{"formula": "TiO2 (I41/amd, anatase, 298 K)", "source": "experimental", "formation enthalpy [kJ/mol]": -939.7}